[experimental] Sr (Debye fit near T/theta = 0.3, calorimetric): Debye temperature = 170 K
[experimental] C (Fd-3m, diamond, calorimetric): Debye temperature = 1910 K
[experimental] Fe2SiO4 (spinel, Debye fit to Cp, 350-700 K, calorimetric): Debye temperature = 781 K
[experimental] BaF2 (cubic): Debye temperature = 283 K
[experimental] Mg (high-temperature value, from about a third of theta to theta, resistivity): Debye temperature = 340 K
[experimental] MgO: Debye temperature = 930 K
[experimental] Ta: Debye temperature = 236 K
[experimental] NaCl: Debye temperature = 307 K
[experimental] GdCo12B6 (calorimetric): Debye temperature = 480 K
[experimental] AgBr (Debye fit near T = 0.3 theta, calorimetric): Debye temperature = 140 K
[experimental] B: Debye temperature = 1220 K
[experimental] Pd: Debye temperature = 274.15 K
[experimental] Mo (natural isotopic composition, low-temperature limit, calorimetric): Debye temperature = 467.1 K
[experimental] Ag (from Nernst-Lindemann heat-capacity formula, not Debye function, calorimetric): Debye temperature = 222 K
[experimental] In (Debye fit near T/theta = 0.3, calorimetric): Debye temperature = 140 K
[experimental] Gd: Debye temperature = 176 K
[experimental] LiCl: Debye temperature = 422 K
[experimental] HfN (Fm-3m, B1, computed per mole of metal atoms only, calorimetric): Debye temperature = 421 K
[experimental] Tb (elastic): Debye temperature = 173 K
[experimental] Nb0.8Sn0.2 (calorimetric, 0 K): Debye temperature = 307 K
[experimental] Th (calorimetric): Debye temperature = 160 K
[experimental] Hg (solid): Debye temperature = 88 K
[experimental] Ag2S (Im-3m, β): Debye temperature = 160 K
[experimental] In (calorimetric): Debye temperature = 100 K
[experimental] Ho (P63/mmc, α, c.p.h., 298 K): Debye temperature = 161 K
[experimental] Cr (from specific heat at half the Dulong-Petit value, calorimetric): Debye temperature = 460 K
[experimental] La (double hcp (α), 0 K): Debye temperature = 142 K
[experimental] InP (F-43m, zincblende, 300 K): Debye temperature = 321 K
[experimental] Tl2Ba2CaCu2O8 (low-temperature limit, calorimetric): Debye temperature = 255 K
[experimental] Cu (from elastic constants at low temperatures, elastic): Debye temperature = 344 K
[experimental] KCl (from elastic constants, elastic): Debye temperature = 238 K
[experimental] MnO (derived from measured elastic moduli at T, elastic, 350 K): Debye temperature = 531 K